Experimental results

When Ir (fcc, 298 K) is measured, the Young's modulus is 538 GPa.
When Al2O3 (ceramic, corundum, 298 K) is measured, the Young's modulus is 380 GPa.